formula	Schottky defect formation energy (experimental) [kcal/mol]
KCl	51